Reported measurements

In the laboratory, CaPO3F(H2O)2 (P-1, to O(1) site, for P-O) shows a bond length of 1.506 Å.